Values from experiment

composition	ferroelectric Curie temperature (experimental) [°C]
BaTiO3 (ceramic, coarse-grained, cubic-tetragonal transition on cooling, approximate)	130
BaZr0.2Ti0.8O3 (permittivity maximum Tm, at 1 kHz)	32
BaTiO3 (ceramic, perovskite, semiconducting (doped), approximate, tetragonal to cubic transition)	130
BaTiO3 (ceramic, dense nanostructured ceramic, 99.5 nm grains)	108
Pb0.8La0.2TiO3 (perovskite, 20% La, nominal formula)	140
Pb2Bi4Ti5O18 (ceramic, five-layer Aurivillius, co-precipitation, 95% dense)	309
BaTiO3 (ceramic, approximate; cubic to tetragonal)	130
K0.5Na0.5NbO3 (ceramic, hot pressed)	420
PbTiO3 (tetragonal perovskite, to cubic paraelectric phase, on heating)	500
SbSI	19
Na0.495K0.495Sr0.01Nb0.99Ti0.01O3 (ceramic)	344
Pb0.972Ge0.028Te	-173
PbNb2O6 (ceramic, orthorhombic, 81.0% dense)	517
K2.89Li1.55Nb5.11O15 (tungsten bronze)	405
La2Ti2O7 (ceramic, perovskite-layered, textured 79%, spark plasma sintered)	1460
Bi2WO6	940